| formula | unit cell, measured |
|---|---|
| Nb2O5 (H, α-monoclinic) | b = 3.82 Å |
| CeSBr (CeSI type, orthorhombic) | a = 7.12 Å, b = 13.82 Å, c = 6.94 Å |
| Tl2BaFe(NO2)6 | a = 10.55 Å |
| BN (F-43m, film, zincblende, thin film grown from NH3 and BP) | a = 3.62 Å |
| Ca7Si2P2O16 | a = 21.8 Å, c = 21.57 Å |
| IrBiSe (pyrite type, ordered, 298 K) | a = 6.29 Å |
| Ni2P (P-62m, Fe2P type, annealed at 850 C, multiphase sample) | c = 3.39 Å |
| Tl2(Ba0.85Sr0.15)2Ca2Cu3O10 (I4/mmm, powder, Tl-2223, nominal formula, refined Tl content 1.78, 298 K) | a = 3.85 Å, c = 35.54 Å |